compound & method & nanoindentation hardness [GPa] \\
\hline
Ta (296.8 K) & experiment & 1.6 \\
BeO (10 mN load) & experiment & 13 \\
Ta2O5 (film, magnetron sputtered coating on stainless steel) & experiment & 16 \\
CrN (film, vacuum-arc coating, 0.5 kV pulsed bias) & experiment & 19 \\
SiC (F-43m, film, 3C, polished, 200 uN load, 298 K) & experiment & 24 \\
Al29.1Cr30.8Nb11.2Si7.7Ti21.2N100 (Fm-3m, film, NaCl type fcc, deposited at -150 V bias) & experiment & 37 \\
Cr0.57Al0.43N (film, magnetron sputtered coating) & experiment & 20 \\
CrN (Fm-3m, film, B1 cubic, sputtered nanostructured film) & experiment & 25 \\
Mo3Si ((110) face, 20 mN load, 298 K) & experiment & 22 \\
C (amorphous, film, diamond-like carbon, vacuum-arc deposited, 100 V pulsed bias) & experiment & 68 \\